Experimental results

Task: give the experimental result for Si (no dopant segregation, with NiSi).
Answer: Schottky barrier for electrons 0.64 eV

Q: What Schottky barrier for electrons has been measured for Hg0.3Cd0.7Te ((111) face, I:KI:HBr etched surface, with Au, 293 K)?
A: 0.79 eV.

Task: give the experimental result for SiC (P63mc, (0001) face, 4H, n-type, unannealed contact, with Ti).
Answer: Schottky barrier for electrons 1.27 eV

Q: What Schottky barrier for electrons has been measured for GaAs ((100) face, n-type, chemically etched surface, with Cu, 300 K)?
A: 0.73 eV.

Q: What Schottky barrier for electrons has been measured for Si (n-type Si, NiAl3 formed by reaction of Al with NiSi contact, with NiAl3)?
A: 0.76 eV.

Task: give the experimental result for Si (n-type, highest reported value, with Al, 300 K).
Answer: Schottky barrier for electrons 0.81 eV

Task: give the experimental result for Si (lightly doped n-type, with Pt).
Answer: Schottky barrier for electrons 0.85 eV

Q: What Schottky barrier for electrons has been measured for Si (with Pb, 300 K)?
A: 0.6 eV.

Task: give the experimental result for Si (n-type, with Mo).
Answer: Schottky barrier for electrons 0.58 eV

Q: What Schottky barrier for electrons has been measured for ZnO (n-type, highest reported value, with Pt, 300 K)?
A: 0.75 eV.

Q: What Schottky barrier for electrons has been measured for GaAs (film, 1e+16 carriers per cm³, MOCVD-grown GaAs, metal deposited in UHV, with Ti)?
A: 0.83 eV.

Q: What Schottky barrier for electrons has been measured for In0.46Ga0.54P (film, zero bias, interface layer present, non-ideal diode, with In, 300 K)?
A: 0.5 eV.

Q: What Schottky barrier for electrons has been measured for Si (n-type, lowest published value, with ErSi1.7)?
A: 0.27 eV.

Q: What Schottky barrier for electrons has been measured for Si ((111) face, n-type Si, polycrystalline randomly oriented IrSi, with IrSi)?
A: 0.888 eV.

Q: What Schottky barrier for electrons has been measured for GaAs (n-type, NH4OH:H2O cleaned, contact annealed at 350 C, with Ag)?
A: 0.83 eV.

Q: What Schottky barrier for electrons has been measured for InP ((100) face, in situ cleaned, As (2x4) surface, n-type, with Ag)?
A: 0.38 eV.

Task: give the experimental result for Si ((100) face, n-type, with Mo).
Answer: Schottky barrier for electrons 0.55 eV

Task: give the experimental result for InP (n-type, Pd/Ti bilayer contact, with Ti).
Answer: Schottky barrier for electrons 0.73 eV

Task: give the experimental result for GaN (n-type, Pt/Ru bilayer contact, with Ru).
Answer: Schottky barrier for electrons 1.04 eV

Task: give the experimental result for GaAs (n-type, with Co).
Answer: Schottky barrier for electrons 0.86 eV

Q: What Schottky barrier for electrons has been measured for GaAs (n-type, sputtered TaSi2 contact, anneal state unclear, with TaSi2)?
A: 0.79 eV.

Task: give the experimental result for Si ((110) face, n-type, epitaxial NiSi2, flat-band value, with NiSi2).
Answer: Schottky barrier for electrons 0.65 eV

Q: What Schottky barrier for electrons has been measured for Si ((100) face, extrapolated to 0 K, lightly doped n-type, with Cu, 0 K)?
A: 0.65 eV.

Task: give the experimental result for Ge (n-type, with Au, 300 K).
Answer: Schottky barrier for electrons 0.59 eV

Task: give the experimental result for Si (n-type, CoSi2 formed by annealing Ti73Co27 on Si at 800-850 C, ideality 1.06, with CoSi2).
Answer: Schottky barrier for electrons 0.64 eV

Task: give the experimental result for Ge (n-type, ideality factor 1.08, with Pt).
Answer: Schottky barrier for electrons 0.57 eV

Q: What Schottky barrier for electrons has been measured for ZnO ((0001) face, organic clean, air-exposed, ideality factor 1.1, with Pt)?
A: 0.96 eV.

Task: give the experimental result for SiC (P63mc, 1e+16 carriers per cm³, 4H, n-type, with Ti).
Answer: Schottky barrier for electrons 0.99 eV

Q: What Schottky barrier for electrons has been measured for SiC (P63mc, film, (0001) face, 4H, n-type, as deposited, with Au)?
A: 1.73 eV.

Task: give the experimental result for SiC (n-type, lightly doped, with CoSi2).
Answer: Schottky barrier for electrons 1.05 eV

Task: give the experimental result for GaAs (n-type, apparent barrier, annealed at 50 C, inhomogeneous interface, with Al).
Answer: Schottky barrier for electrons 0.77 eV

Q: What Schottky barrier for electrons has been measured for SiO2 (amorphous, film, with Au)?
A: 4 eV.